Values from experiment

formula, source, Curie temperature [°C]
Mg0.75Fe2.25O4 (spinel), experimental, 490
"Fe9S10 (hexagonal pyrrhotite, of the ferrimagnetic phase formed above about 200 C, approximate)", experimental, 265